Reported measurements

Q: What unit cell has been measured for NiSb (P63/mmc, NiAs type)?
A: a = 3.94 Å, c = 5.14 Å.

Task: give the experimental result for Te(OH)6 (Fd-3c, powder, cubic).
Answer: unit cell a = 15.68 Å

Task: give the experimental result for PbCrO4 (tetragonal, high-temperature form, stable above 783 C).
Answer: unit cell a = 6.74 Å, c = 13.97 Å

Task: give the experimental result for Cu2ZnSiS4 (wurtz-stannite, 300 K).
Answer: unit cell a = 7.436 Å, b = 6.398 Å, c = 6.137 Å

Task: give the experimental result for CsFeS2.
Answer: unit cell a = 7.126 Å, b = 11.945 Å, c = 5.42 Å

Task: give the experimental result for MgB2 (P6/mmm, AlB2 type).
Answer: unit cell a = 3.08 Å, c = 3.51 Å

Q: What unit cell has been measured for BaSnO3 (cubic)?
A: a = 4.116 Å.

Q: What unit cell has been measured for EuAg (FeB type)?
A: a = 8.037 Å, b = 4.764 Å, c = 6.259 Å.

Q: What unit cell has been measured for Gd2Fe23B3 (I-43d, 298 K)?
A: a = 14.11 Å.

Q: What unit cell has been measured for Zr2SnC (MAX phase)?
A: a = 3.35 Å, c = 14.57 Å.

Task: give the experimental result for Pb2U5O17(H2O)4 (curite).
Answer: unit cell a = 12.52 Å, b = 12.98 Å, c = 8.35 Å

Task: give the experimental result for Tm3Ru4Ge13 (Pm-3n, Pr3Rh4Sn13 type).
Answer: unit cell a = 8.93 Å

Q: What unit cell has been measured for La3Ni4Ga2 (La3Ni4Ga2 type, monoclinic, gamma = 99.32 deg)?
A: a = 10.273 Å, b = 8.357 Å, c = 4.225 Å.

Task: give the experimental result for Tl4PbTe3 (tetragonal).
Answer: unit cell a = 8.841 Å

Task: give the experimental result for VO2 (monoclinic).
Answer: unit cell a = 5.383 Å, b = 4.538 Å, c = 5.752 Å

Task: give the experimental result for NH4H2PO4 (I-42d, tetragonal).
Answer: unit cell c = 7.58 Å